compound & method & electron mobility [cm²/(V s)] \\
\hline
GaAs (doped n-type, plasma frequency 49 cm-1, Hall) & experiment & 3800 \\
Si0.14Ge0.86 (1.9e+15 carriers per cm³) & experiment & 525 \\
Ga0.47In0.53As (film, undoped n-type, MBE-grown on InP, highest reported, Hall, 77 K) & experiment & 40000 \\
Ga2O3 (C2/m, film, β, n-type, Si-doped, heteroepitaxial on 3.5° off-axis sapphire, Hall, 298 K) & experiment & 64.45 \\
SnO2 (film, 2e+18 carriers per cm³, undoped, ALD film) & experiment & 20 \\
Ni0.75Fe2.25O4 (Hall, 298 K) & experiment & 0.0476 \\
ZnO (film, 8.7e+20 carriers per cm³, Ga-doped, pulsed laser deposited at 300 C, Hall) & experiment & 18 \\
SnO2 (film, 1e+21 carriers per cm³, F-doped, sprayed film, Hall) & experiment & 10 \\
ZnO (film, 1.1e+18 carriers per cm³, n-type, N-doped (0.5% NH3 flow), annealed in O2 at 700 C, Hall) & experiment & 18.5 \\
SiC (P63mc, 4H, maximum value, 300 K) & experiment & 900 \\
InSb (bulk, approximate value, 300 K) & experiment & 78000 \\
EuB6 (3e+19 carriers per cm³, Hall, 290 K) & experiment & 100 \\
InSb (pure material, phonon-limited, 300 K) & experiment & 80000 \\
CdTe (film, 6e+15 carriers per cm³, n-type MBE epilayer, Hall, 300 K) & experiment & 225 \\
CdSe (P63mc, wurtzite) & experiment & 840 \\
Ge (Fd-3m, diamond structure) & experiment & 4400 \\
CdGa2Se4 & experiment & 33 \\
HgIn2S4 (Fd-3m, spinel, n-type, rough guide value, 298 K) & experiment & 2 \\
CdSiP2 (I-42d, chalcopyrite, n-type, carrier density 1e10 to 1e12 cm-3, 300 K) & experiment & 90 \\
InP (film, 5.7e+15 carriers per cm³, undoped epitaxial layer, 4000 G, Hall, 300 K) & experiment & 4950 \\
InP (film, 1.6e+14 carriers per cm³, vapour-phase epitaxy, 300 K) & experiment & 5300 \\
ZnIn2S4 (approximate, under illumination, high-resistivity crystal, Hall, 298 K) & experiment & 50 \\
Mg2Ge (Fm-3m, fluorite, highest measured value) & experiment & 530 \\
InAs (film, heavily Si-doped thin film, sheet density 3.29e13 cm-2, Hall, 295 K) & experiment & 3100 \\
Si (n-type, majority carrier, 298 K) & experiment & 1300 \\
ZnO (film, 1.1e+17 carriers per cm³, n-type, grown at 40 mTorr oxygen on sapphire, Hall, 80 K) & experiment & 10.7 \\
GaAs (high-purity n-type sample, 77 K) & experiment & 210000 \\
Ga2O3 (C2/m, film, β, n-type, highest reported for epitaxial films, Hall, 298 K) & experiment & 194 \\
CdSe (P63mc, 4.9e+17 carriers per cm³, wurtzite, n-type, Hall) & experiment & 442 \\
GaSb (film, Te-doped n-type, 5e17-1e18 cm-3, maximum achieved, approximate) & experiment & 2000 \\
GaP0.45As0.55 (3e+17 carriers per cm³, epitaxial, n-type, Se or Te doped, 300 K) & experiment & 100 \\
HgS (β) & experiment & 250 \\